[measured] Ca10(PO4)6F2 (fluorapatite): melting point = 1615 °C
[measured] Al2O3 (α): melting point = 2049 °C
[measured] UO2 (cubic): melting point = 2847 °C
[measured] RbI: melting point = 655 °C
[measured] Bi2B8O15: melting point = 715 °C
[measured] Hf(BH4)4: melting point = 29 °C
[measured] S (α, rhombic): melting point = 112.8 °C
[measured] Y3Al5O12 (Ia-3d, garnet, Ce-doped): melting point = 1970 °C
[measured] SrI2 (Pbca, SrI2-I, orthorhombic Pbca, first heating cycle, initially hydrated material): melting point = 535 °C
[measured] F5SeOOSeF5: melting point = -62.8 °C
[measured] Th3Si2 (tetragonal): melting point = 1850 °C
[measured] ErCl3: melting point = 775 °C
[measured] CuAsS (lautite, incongruent): melting point = 574 °C
[measured] SiO2 (in air): melting point = 1723 °C
[measured] PbVTeO5F (orthorhombic, incongruent): melting point = 378 °C
[measured] TlBiSe2 (R-3m, rhombohedral): melting point = 720 °C
[measured] MnO (manganosite): melting point = 1785 °C
[measured] TiO: melting point = 1760 °C
[measured] MnPd: melting point = 1516 °C
[measured] Hg2SnS2Br2 (monoclinic, incongruent): melting point = 292 °C
[measured] LiNbO3 (congruent composition, about 49% Li2O): melting point = 1240 °C
[measured] Pt0.552Rh0.448 (thermocouple alloy, 30 wt% Rh): melting point = 1910 °C
[measured] YCl3: melting point = 703 °C
[measured] Ni (Fm-3m, cubic): melting point = 1453 °C
[measured] ThS (in hydrogen): melting point = 2335 °C
[measured] Ga2PbSiS6 (incongruent): melting point = 702 °C
[measured] Na2O2: melting point = 675 °C
[measured] NiCl2 (sublimes below this at 1 atm): melting point = 1001 °C
[measured] Al(PO3)3 (approximate): melting point = 1537 °C
[measured] AmI3: melting point = 950 °C
[measured] As2O3 (claudetite): melting point = 314 °C
[measured] MgAl2O4 (cubic): melting point = 2105 °C